By experiment, one obtains for MgSiO3 (pyroxene) a bulk modulus of 107 GPa.
By experiment, one obtains for Fe (298 K) a bulk modulus of 163 GPa.
By experiment, one obtains for SiC a bulk modulus of 221 GPa.
Measurements on Am (dhcp, approximate) yield a bulk modulus of 30 GPa.
Measurements on Zn4Si2O7(OH)2(H2O) (hemimorphite, adiabatic, Hill average from measured single-crystal moduli, 298 K) yield a bulk modulus of 74 GPa.
By experiment, one obtains for Ta (from single-crystal elastic constants, 613 K) a bulk modulus of 186 GPa.
Measurements on Pr (isothermal, 298 K) yield a bulk modulus of 30 GPa.
Measurements on NaI (isothermal) yield a bulk modulus of 15 GPa.
By experiment, one obtains for NaF (Fm-3m) a bulk modulus of 48 GPa.
By experiment, one obtains for N (solid) a bulk modulus of 2.8 GPa.
By experiment, one obtains for SiO2 (C2/c, coesite, 298 K) a bulk modulus of 97 GPa.
Measurements on Li2S yield a bulk modulus of 52 GPa.
Measurements on Fe2O3 (R-3c, haematite, isothermal, K' fixed at 4.53, 298 K) yield a bulk modulus of 222 GPa.
By experiment, one obtains for CaTiO3 (perovskite, adiabatic, Voigt-Reuss-Hill average, 298 K) a bulk modulus of 177 GPa.
By experiment, one obtains for Cu (99.9% purity, 293 K) a bulk modulus of 138 GPa.
Measurements on Al2O3 yield a bulk modulus of 250 GPa.
Measurements on Mg1.22Fe0.78SiO4 (Fd-3m, ringwoodite, adiabatic, hydrous with 0.40 wt% H2O, K' fixed at 4) yield a bulk modulus of 186 GPa.
By experiment, one obtains for Mg (polycrystal) a bulk modulus of 34 GPa.
Measurements on AlN (Fm-3m, rocksalt) yield a bulk modulus of 295 GPa.
Measurements on ZrMo2 (Fd-3m, C15, sample with 5% Mo second phase, 0.7% porosity) yield a bulk modulus of 200 GPa.
By experiment, one obtains for CaMg2 a bulk modulus of 29 GPa.
Measurements on NbC yield a bulk modulus of 300 GPa.
Measurements on V2GeC (MAX 211) yield a bulk modulus of 201 GPa.
By experiment, one obtains for SrCrO3 (perovskite, 298 K) a bulk modulus of 178 GPa.